Experimental results

composition & method & refractive index \\
\hline
Al2SiO5 (at 589 nm, sillimanite, least principal value) & experiment & 1.654 \\
Al2SiO4F2 (at 486 nm, topaz, natural crystal, least principal value) & experiment & 1.6209 \\